Measured properties

compound & method & linear thermal expansion coefficient [10⁻⁶/K] \\
\hline
Y (hexagonal, along c, 298 K) & experiment & 19.2 \\
Au (700 K) & experiment & 15.9 \\
ZrO2 (303 to 1073 K) & experiment & 6.5 \\
TiO2 (ceramic, typical commercial ceramic) & experiment & 8.3 \\